Researchers measured ZnSe (F-43m, zincblende) and found that its refractive index is 2.48.
Researchers measured SiO2 (amorphous, at 2.84703e+06 nm, fused silica, at 105.3 GHz) and found that its refractive index is 1.949.
Researchers measured NaAlSi2O6 (C2/c, at 589 nm, jadeite, natural, Na 0.83 per formula, least principal value) and found that its refractive index is 1.658.
When CsI (at emission peak, 420 or 310 nm) is measured, the refractive index is 1.95.
Researchers measured MgSiO3 (at 589 nm, least principal value, 298 K) and found that its refractive index is 1.651.
Researchers measured Ge (at 2153 nm, 300 K) and found that its refractive index is 4.092.
Researchers measured CuO(UO3)(H2O)2 (at 589 nm, vandenbrandite, middle principal value) and found that its refractive index is 1.78.
Researchers measured Lu2SiO5 and found that its refractive index is 1.82.
When KAl(SO4)2 (at 589 nm, in the basal plane) is measured, the refractive index is 1.546.
When Be3Al2Si6O18 (at 589 nm, beryl, flux-grown, coloured by dopants, along c) is measured, the refractive index is 1.568.
When Cu2ZnSnS4 (at 193.7 nm, 300 K) is measured, the refractive index is 1.912.
Researchers measured CaFeSiO4 (at 589 nm, greatest principal value) and found that its refractive index is 1.743.
Researchers measured ZnSO4(H2O)7 (at 589 nm, goslarite, middle principal value) and found that its refractive index is 1.48.
Researchers measured ZnO (P63mc, at 589 nm, wurtzite) and found that its refractive index is 2.0041.
Researchers measured Na(NH4)H(PO4)(H2O)4 (at 589 nm, triclinic, greatest principal value) and found that its refractive index is 1.469.
Researchers measured BaAl2Si2O8 (at 589 nm, celsian, natural, least principal value) and found that its refractive index is 1.589.
Researchers measured MgSiF6(H2O)6 (at 589 nm, along c, 298 K) and found that its refractive index is 1.3602.
Researchers measured LiNbO3 (at 500 nm, in the basal plane) and found that its refractive index is 2.33.
When PbTe (rock salt, 300 K) is measured, the refractive index is 5.7.
Researchers measured SiO2 (amorphous, film, thermal oxide grown at 900 C) and found that its refractive index is 1.46.
When GaP (298 K) is measured, the refractive index is 3.2.
When Mn2SiO4 (Pnma, at 589 nm, tephroite, middle principal value) is measured, the refractive index is 1.8038.
When KCl (at 394.415 nm, 288 to 291 K) is measured, the refractive index is 1.5122.
When CeO2 (film, evaporated coating) is measured, the refractive index is 2.2.